Measured properties

- GaP (25 g load, orientation-dependent): Knoop hardness (measured) 950 kgf/mm²
- SiB6 (100 g load): Knoop hardness (measured) 2350 kgf/mm²